## CaAl2O4 (powder, monoclinic)
Experimental results
unit cell: a = 8.7 Å, b = 8.092 Å, c = 15.191 Å

## CeSF (P4/nmm, powder, PbFCl type)
Experimental results
unit cell: c = 6.951 Å

## Pb0.97La0.03Zr0.52Ti0.48O3 (ceramic, tetragonal perovskite, doped 0.5 at% Nb2O5)
Experimental results
unit cell: a = 4.07 Å, c = 4.159 Å

## La (hcp)
Experimental results
unit cell: a = 3.76 Å

## Cs2In6Ge3Te14 (trigonal)
Experimental results
unit cell: a = 8.54 Å, c = 14.677 Å

## CoAl (Pm-3m, B2)
Experimental results
unit cell: a = 2.863 Å

## P2S5 (triclinic)
Experimental results
unit cell: a = 9.18 Å, b = 9.19 Å, c = 9.07 Å

## C (Fd-3m, diamond)
Experimental results
unit cell: a = 3.566 Å

## Cu2Sb (P4/nmm, tetragonal)
Experimental results
unit cell: a = 3.992 Å, c = 6.091 Å

## Sr9.97Eu0.03(PO4)6O (P63/m, powder, apatite)
Experimental results
unit cell: a = 9.75 Å, c = 7.276 Å

## Y3Fe5O12 (Ia-3d, garnet, 298 K)
Experimental results
unit cell: a = 12.38 Å

## CaNa2P2O7(H2O)4 (β)
Experimental results
unit cell: a = 10.38 Å, b = 16.98 Å, c = 5.75 Å